Experiment gives Mg2Pb a heat of fusion of 40.2 kJ/mol.